Measured properties

composition, source, unit cell
Cr3O (cP8), experimental, a = 4.54 Å
"Pr2Ni7 (P63/mmc, powder, Ce2Ni7 type)", experimental, "a = 5.015 Å, c = 24.44 Å"
Pd5InP (tetragonal), experimental, "a = 3.928 Å, c = 6.917 Å"
Tb6Al3.33Se14 (hexagonal Ce6Al3.33S14 type), experimental, "a = 10.03 Å, c = 6.19 Å"
SrB6O10(H2O)4 (tunellite), experimental, "a = 14.39 Å, b = 8.213 Å, c = 9.934 Å"
Ni (cubic), experimental, a = 3.524 Å
"Sr3Sc(BO3)3 (powder, hexagonal axes, flash synthesis)", experimental, "a = 12.151 Å, c = 9.178 Å"
Sr2Co2O5 (brownmillerite), experimental, "a = 5.464 Å, b = 15.649 Å, c = 5.567 Å"
"CeCo4B (P6/mmm, CeCo4B type, 298 K)", experimental, a = 5.005 Å
"In2Se3 (layered, layered structure, many polytypes)", experimental, a = 4.025 Å
Cu5LuS4 (hexagonal Cu5RTe4 type), experimental, "a = 11.59 Å, c = 6.42 Å"
"Ag7.98Cu0.05As0.62Ge0.36Fe0.02S5.97 (spryite, orthorhombic threefold superstructure, approximate, a x 3b x c supercell, twinned crystal, 30 K)", experimental, "a = 14.9 Å, b = 22.2 Å, c = 10.4 Å"
NH4B5O8(H2O)4 (orthorhombic), experimental, "a = 11.34 Å, b = 11.03 Å, c = 9.237 Å"
"Ta2VC2 (R-3m, tetradymite type)", experimental, "a = 3.045 Å, c = 21.81 Å"
PtSn4, experimental, c = 11.37 Å
"Hf (P63/mmc, hcp (A3 type))", experimental, "a = 3.186 Å, c = 5.037 Å"
"Si3N4 (P63/m, β)", experimental, "a = 7.586 Å, c = 2.902 Å"
Cu2ZnSnS4 (tetragonal), experimental, a = 5.436 Å
"La0.6Sr0.4MnO3 (R-3c, powder, rhombohedral perovskite, hexagonal axes, 298 K)", experimental, "a = 5.493 Å, c = 13.361 Å"
"Fe2O3 (Ia-3, β)", experimental, a = 9.4 Å
TlPbPS4 (orthorhombic), experimental, "a = 12.098 Å, b = 6.582 Å, c = 8.809 Å"
Pb5(PO4)3F (apatite), experimental, a = 9.75 Å
Bi2Sr2CaCu2O8 (orthorhombic), experimental, "b = 5.41 Å, c = 30.78 Å"
"Cu0.6Zn0.4Fe2O4 (Fd-3m, spinel, bulk value)", experimental, a = 8.41 Å